Reported measurements

Ca3Al2(SiO4)3 (at 589 nm, hessonite garnet) by measurement -> refractive index 1.74
GaN (298 K) by measurement -> refractive index 2.5
Yb0.08Y0.92Al3(BO3)4 (at 706.25 nm, 8 at.% Yb on Y site, along c) by measurement -> refractive index 1.697
PbFCl (at 589 nm, matlockite, in the basal plane) by measurement -> refractive index 2.145
K (at 128 nm) by measurement -> refractive index 0.964
SiO2 (at 2172 nm, quartz, along c, 291 K) by measurement -> refractive index 1.5261
Mg(UO2)2(P0.818As0.182O4)2(H2O)10 (at 589 nm, saléeite, natural mineral, As:P = 1:4.5, in the basal plane) by measurement -> refractive index 1.574
Zr0.67Y0.6Pr0.06O2.33 (Fm-3m, at 582 nm, cubic fluorite, as grown, before vacuum annealing) by measurement -> refractive index 2.03
P2O5 (amorphous, at 546.1 nm) by measurement -> refractive index 1.493
CaPt(CN)4(H2O)5 (at 589 nm, least principal value, 298 K) by measurement -> refractive index 1.623
Mg2Al2SiO5(OH)4 (at 589 nm, amesite, middle principal value) by measurement -> refractive index 1.597
NaCaB5O6(OH)6(H2O)5 (at 589 nm, ulexite, greatest principal value) by measurement -> refractive index 1.52
(NH4)2SO4 (at 589 nm) by measurement -> refractive index 1.521
Mg(UO2)2(AsO4)2(H2O)10 (P42/n, at 589 nm, novacekite II, synthetic, biaxial, greatest principal value) by measurement -> refractive index 1.595
TeO2 (at 1152 nm, paratellurite, along c, 298 K) by measurement -> refractive index 2.3373
SiO2 (amorphous, film, thermal oxide grown at 1100 C) by measurement -> refractive index 1.46